Laboratory data

## Na2S (Fm-3m, fluorite)
Measured results
density: 1.86 g/cm³